Laboratory data

## UO2(NO3)2(H2O)6 (water 2, H1, for O-H)
Experimental results
bond length: 0.98 Å

## SiO2 (C2/c, coesite, Si1 site, mean over SiO4 tetrahedron, for Si-O)
Experimental results
bond length: 1.611 Å

## Yb3Fe5O12 (Ia-3d, garnet, shorter of two R-O distances, for Yb-O, 673 K)
Experimental results
bond length: 2.336 Å

## NaPrO2 (I41/amd, α-LiFeO2 type, shorter of two distances, for Pr-O)
Experimental results
bond length: 2.4 Å

## FeTe2 (Pnn2, marcasite, for Fe-Te)
Experimental results
bond length: 2.508 Å

## FeS (P4/nmm, powder, mackinawite, for Fe-Fe)
Experimental results
bond length: 2.5976 Å

## MoSe2 (CdX2 type, for Mo-Se)
Experimental results
bond length: 2.527 Å

## YbO (for Yb-O)
Experimental results
bond length: 2.44 Å

## GaCl3 (P-1, GaCl3 type, triclinic, terminal Cl, for Ga-Cl)
Experimental results
bond length: 2.06 Å

## ZnO (P63mc, wurtzite, average over the tetrahedron, for Zn-O)
Experimental results
bond length: 1.988 Å

## Li2CuO2 (Immm, for Cu-O)
Experimental results
bond length: 1.97 Å

## Ca3(SiO3OH)2(H2O)2 (afwillite, average over Ca coordination polyhedra, for Ca-O)
Experimental results
bond length: 2.467 Å

## Na2CrOH(CrO4)2 (P21/m, shortest Na-O, for Na-O)
Experimental results
bond length: 2.366 Å

## Sn (Fd-3m, α (diamond structure), from lattice constant, for Sn-Sn)
Experimental results
bond length: 2.81 Å

## Pt5Se4 (P21/c, shortest, for Pt-Pt)
Experimental results
bond length: 2.65 Å

## NdTe3 (Cmcm, NdTe3 type, for Nd-Te)
Experimental results
bond length: 3.21 Å